Reported measurements

| composition | standard entropy [J/(mol K)], measured |
|---|---|
| Eu (298 K) | 78 |
| AlSb (298.16 K) | 64 |
| Pb4O3(SO4) (298 K) | 341 |
| P2O5 (298 K) | 114 |
| Hg2F2 | 161 |
| FeI2 (P-3m1, C6, 298 K) | 167 |
| MgSO4 (298 K) | 91 |
| ZnF2 (298 K) | 74 |
| U (298 K) | 50 |
| Sb (sIII, 298.15 K) | 46 |
| Hg2Cl2 (298 K) | 193 |
| MgCO3 (magnesite, 298 K) | 65 |
| NiSO4(H2O)7 | 378 |
| Ca2P2O7 (beta, 298 K) | 189 |
| Be(OH)2 (298 K) | 46 |
| Al2O2(OH)2 (diaspore, 298 K) | 70 |
| ZnFe2O4 (cubic, 298 K) | 153 |
| BaCl2 (298.15 K) | 126 |
| KAlSi3O8 (high sanidine, 298.15 K) | 228 |
| VO (Fm-3m, B1, 298 K) | 39 |
| Y (hcp, 298 K) | 44 |
| Co (hcp, 298 K) | 30 |
| Tl2O3 (cubic, 298 K) | 137 |
| KI (298.15 K) | 106 |
| PbBi6Te10 (298 K) | 922 |
| Ce2O3 (hexagonal, 298.15 K) | 151 |
| MnB2 (P6/mmm, hexagonal, 298.15 K) | 34 |
| BeCl2 (α, orthorhombic) | 83 |
| BaZrO3 (cubic) | 125 |
| Cs2CrO4 (orthorhombic) | 229 |
| MoS2 | 63 |
| Ni4B3 (298 K) | 115 |